Laboratory data

Task: give the experimental result for In2S3 (film, β, spray-deposited).
Answer: band gap 2.64 eV

Task: give the experimental result for SnO2 (direct, symmetry-forbidden, optical).
Answer: band gap 3.6 eV

Task: give the experimental result for Ag3CuS2 (I41/amd, jalpaite, direct, 298 K).
Answer: band gap 1.05 eV

Q: What band gap has been measured for GaAs (F-43m, zinc blende, conduction-band minimum at Gamma)?
A: 1.43 eV.

Task: give the experimental result for GaAs0.55P0.45 (direct, at direct-indirect crossover composition).
Answer: band gap 1.99 eV

Task: give the experimental result for NaLaS3.
Answer: band gap 2.6 eV

Q: What band gap has been measured for BaGa2GeSe6?
A: 2.81 eV.

Task: give the experimental result for CdS (approximate).
Answer: band gap 2.42 eV

Task: give the experimental result for PdSSe (PdS2 type).
Answer: band gap 0.65 eV

Task: give the experimental result for SiC (cubic).
Answer: band gap 2.4 eV

Task: give the experimental result for ZnS (bulk).
Answer: band gap 3.64 eV

Task: give the experimental result for GaAs (p-type).
Answer: band gap 1.4 eV

Task: give the experimental result for PbTe (halite, 0 K).
Answer: band gap 0.19 eV

Task: give the experimental result for SnI4(S8)2 (orthorhombic).
Answer: band gap 2.17 eV

Q: What band gap has been measured for Si (indirect, 290 K)?
A: 1.09 eV.

Task: give the experimental result for Al2O3 (amorphous).
Answer: band gap 6.3 eV

Task: give the experimental result for RuP4 (P21/c, powder, r, CdP4 type, thermal gap, twice the resistivity activation energy, resistivity vs temperature, 300 to 500 K).
Answer: band gap 0.38 eV

Task: give the experimental result for ZnSe (F-43m, zinc blende, low temperature, transmission and reflectivity).
Answer: band gap 2.83 eV

Q: What band gap has been measured for RbBr (Fm-3m, NaCl structure)?
A: 7.51 eV.

Task: give the experimental result for Cs3Sb (cubic).
Answer: band gap 1.6 eV

Task: give the experimental result for SiC (3C, indirect, at zero temperature).
Answer: band gap 2.42 eV

Q: What band gap has been measured for Fe2TiO5 (Cmcm, pseudobrookite)?
A: 2.34 eV.

Task: give the experimental result for ZnSe (undoped, 298 K).
Answer: band gap 2.67 eV

Q: What band gap has been measured for Ga2O3 (C2/m, β, indirect, ARPES)?
A: 4.85 eV.

Q: What band gap has been measured for C (diamond)?
A: 5.38 eV.

Q: What band gap has been measured for Sb2Se3 (indirect, optical absorption threshold)?
A: 1.16 eV.

Task: give the experimental result for In0.35Ga0.65Sb.
Answer: band gap 0.45 eV

Q: What band gap has been measured for Cs2Sb2Sn3S10 (monoclinic)?
A: 2.34 eV.

Q: What band gap has been measured for Al2O3 (film, photoconductivity)?
A: 6.2 eV.

Q: What band gap has been measured for ZnFe2O4 (Fd-3m, spinel)?
A: 1.9 eV.

Q: What band gap has been measured for Cs3Sb (cubic, direct)?
A: 1.6 eV.

Q: What band gap has been measured for HgI2 (P42/nmc, polycrystal, red, reflection, 298 K)?
A: 2.14 eV.